Measured properties

Experiments find that Au (Fm-3m, fcc) has a vacancy migration energy of 0.8 eV.
Experiment gives Cu (monovacancy, quenching and irradiation experiments) a vacancy migration energy of 0.7 eV.
Experiments find that Al (fcc) has a vacancy migration energy of 0.58 eV.
Experiment gives KCl (anion migration enthalpy, below room temperature, for Cl) a vacancy migration energy of 0.6 eV.
Experiments find that Au (Fm-3m, fcc) has a vacancy migration energy of 0.78 eV.
Experiment gives NaCl (for Cl) a vacancy migration energy of 0.9 eV.